Reported measurements

formula, source, monoclinic angle β [°]
NdK2(PO3)5, measured, 90.69
"Ag3.75Pb4.50(Sb7.75Bi4)S24 (lazerckerite, monoclinic)", measured, 90.032
"Pb5(AsO4)3Cl (clinomimetite, monoclinic)", measured, 119.88
NdP5O14 (type I), measured, 90.48
"KNO2 (monoclinic, 238 K)", measured, 93.8
Zn(NH4)2(PO3)4, measured, 101.98
"CaCeAl2MgSi3O12(OH) (dissakisite-(Ce), natural mineral, mixed rare earths)", measured, 114.62
La11Ni4Ge6 (La11Ni4Ge6 type), measured, 106.13
Cu6Ag2Pb25Bi26S68 (neyite), measured, 108.8
"Ni3Sn4 (powder, Ni3Sn4 type)", measured, 103.65
"Pu (beta, I2/m setting, 463 K)", measured, 92.13
"Ce2LiGe6 (powder, La2AlGe6 type, mS36)", measured, 101.7
Gd2O3 (monoclinic), measured, 100.1
"CsBiGeS4 (monoclinic, 153 K)", measured, 110.17
"Bi2O3 (α (bismite), pseudo-orthorhombic cell, 298 K)", measured, 90
EuAl3(BO3)4 (monoclinic C2/c), measured, 103.17
Cs6Ga2P4 (monoclinic), measured, 99.64
NdB8O11(OH)5, measured, 90.14
"Na2Mg2Fe(AsO4)3 (badalovite, natural crystal, minor Ca, Al and Zn substitution)", measured, 112.52
NaB(OH)4, measured, 111.6
Na0.92K0.04Ca0.02Al1.99Fe0.03Mg0.01Al1.06Si2.94O10(OH)2 (paragonite 2M1), measured, 94.35
Fe6(OH)5(H2O)6(PO4)4 (beraunite), measured, 93.51
PuS2 (monoclinic), measured, 90
"Rb2B7H5O14 (P21/n setting, 298 K)", measured, 102.97